Laboratory data

formula	Debye temperature (measured) [K]
Ba8Ge43 (clathrate, calorimetric)	225